Values from experiment

formula & method & melting point [°C] \\
\hline
S (rhombic) & experiment & 112.8 \\